Measured properties

Researchers measured UNiAlH2.3 (P-62m, ZrNiAl type) and found that its unit cell is a = 7.18 Å, c = 3.99 Å.
When La (Fm-3m, β, fcc A1, phase stable at 330-864 C) is measured, the unit cell is a = 5.31 Å.